Laboratory data

Q: What linear thermal expansion coefficient has been measured for HfC (Fm-3m, fcc B1, 298 K)?
A: 6.6 10⁻⁶/K.